{"formula": "Al2O3 (ε)", "source": "lab-measured", "unit cell": "a = 7.95 Å"}
{"formula": "Zr2Al (NiAs type)", "source": "lab-measured", "unit cell": "a = 4.89 Å"}
{"formula": "La(Mg0.5Ir0.5)O3 (perovskite)", "source": "lab-measured", "unit cell": "a = 7.92 Å"}
{"formula": "TeI4", "source": "lab-measured", "unit cell": "a = 13.54 Å, b = 16.73 Å, c = 14.48 Å"}
{"formula": "CuTe2 (Pa-3, pyrite, synthesized under high pressure)", "source": "lab-measured", "unit cell": "a = 6.61 Å"}
{"formula": "Mg0.75Fe0.41Al1.85O4 (Fd-3m, spinel, pleonaste with traces of Ti)", "source": "lab-measured", "unit cell": "a = 8.13 Å"}
{"formula": "CdHg4O4(CrO4) (298 K)", "source": "lab-measured", "unit cell": "a = 6.98 Å, b = 12.8 Å, c = 19.23 Å"}
{"formula": "BeO (hexagonal)", "source": "lab-measured", "unit cell": "a = 2.7 Å, c = 4.39 Å"}
{"formula": "SiO2 (α-quartz)", "source": "lab-measured", "unit cell": "a = 4.9 Å, c = 5.39 Å"}
{"formula": "S4N4H4 (orthorhombic)", "source": "lab-measured", "unit cell": "a = 8.01 Å, b = 12.2 Å, c = 6.73 Å"}
{"formula": "TlBr0.42I0.58 (cubic)", "source": "lab-measured", "unit cell": "a = 4.12 Å"}
{"formula": "BaFCl (P4/nmm, PbFCl type)", "source": "lab-measured", "unit cell": "c = 7.23 Å"}
{"formula": "Fe3O4 (Fd-3m, magnetite, annealed at 1500 K in CO/CO2, vacancy concentration 2e17 cm-3)", "source": "lab-measured", "unit cell": "a = 8.4 Å"}
{"formula": "(Cu0.75Mo0.25)Sr2(Ce0.75Y0.25)4Cu2O13 (I4/mmm, O13+delta)", "source": "lab-measured", "unit cell": "a = 3.83 Å"}
{"formula": "MoGe2 (tetragonal, high-temperature modification)", "source": "lab-measured", "unit cell": "a = 3.31 Å, c = 8.2 Å"}
{"formula": "NiMnO3 (R-3, ilmenite, 298 K)", "source": "lab-measured", "unit cell": "c = 13.59 Å"}
{"formula": "MoRh3 (P63/mmc, ε, MgCd3 type)", "source": "lab-measured", "unit cell": "a = 5.46 Å, c = 4.35 Å"}
{"formula": "PbN2S2(NH3) (monoclinic)", "source": "lab-measured", "unit cell": "a = 5.65 Å"}
{"formula": "MgLiAs (C1)", "source": "lab-measured", "unit cell": "a = 6.21 Å"}
{"formula": "Rh1.6Ni0.4MnSn (Fm-3m, L2_1 Heusler)", "source": "lab-measured", "unit cell": "a = 6.21 Å"}
{"formula": "Cs2LiYCl6 (Fm-3m, elpasolite, Ce-doped)", "source": "lab-measured", "unit cell": "a = 10.48 Å"}
{"formula": "Sm2O3 (monoclinic)", "source": "lab-measured", "unit cell": "a = 14.17 Å, b = 3.63 Å, c = 8.84 Å"}
{"formula": "U3Si2C3", "source": "lab-measured", "unit cell": "a = 3.6 Å, b = 3.54 Å, c = 18.96 Å"}
{"formula": "EuBa2HfO5.5 (Fm-3m)", "source": "lab-measured", "unit cell": "a = 8.35 Å"}